Table 7. Gap of some solids
Material	$E_g$ (eV)
PbSeO₃	3.17
PbSe	0.27